composition	refractive index (lab-measured)
ZnCO3 (at 589 nm, smithsonite, mean of highest and lowest indices)	1.73
UO4(H2O)2 (at 589 nm, middle principal value)	1.633
PbTe (film, in infrared transparency range beyond 3.8 um)	5.5
KAlO2 (at 589 nm, cubic)	1.603
Be2(BO3)(OH) (at 589 nm, hambergite, least principal value)	1.554
Gd3Ga5O12 (at 589 nm, garnet)	1.97
Hf (at 633 nm, along c)	3.64
Ag3AsS3 (at 589 nm, proustite, in the basal plane)	3
Al2O3 (R-3c, at 700 nm, ruby, doped with 0.05% Cr, along c)	1.755
LiIO3 (at 694 nm, in the basal plane, 293 K)	1.88
Be3Al2Si6O18 (at 589.3 nm, emerald, Cr-bearing beryl)	1.58
CaMn2(BeSiO4)3 (at 589 nm, trimerite, biaxial crystal)	1.7202
Zn2SiO4 (at 589 nm, willemite)	1.69
UO3(H2O)2 (at 589 nm, greatest principal value)	1.79
Ta2O5 (film, at 550 nm, sputtered film)	2.06
SiO2 (at 1600 nm, quartz, in the basal plane, 293 K)	1.527